Rb(Zn0.75Li0.20Mn0.05)4As3 (P4/mmm, polycrystal, nominal composition, approximate, from M(T) at 500 Oe) | experimental | Curie temperature 19 K